Reported measurements

- HoFe2H4 (nominal hydrogen content, for Fe): ordered moment (lab-measured) 1.9 μB
- LuNiO3 (P21/c, monoclinic P21/n, smaller-moment Ni site, charge-ordered, for Ni): ordered moment (lab-measured) 0.7 μB
- URu2Si2 (sample-average moment, for U): ordered moment (lab-measured) 0.023 μB
- TmFe2H3.5 (saturation, T near 0 K; negative means opposite to rare earth, for Tm): ordered moment (lab-measured) 3.8 μB
- CeC2 (powder, CaC2 type, for Ce, along c, 4.2 K): ordered moment (lab-measured) 1.74 μB
- ErCrO3 (Pnma, for Er, 4.2 K): ordered moment (lab-measured) 5.2 μB
- UC0.10N0.90 (Fm-3m, NaCl type, for U): ordered moment (lab-measured) 0.45 μB
- MnPt3 (for Mn): ordered moment (lab-measured) 3.6 μB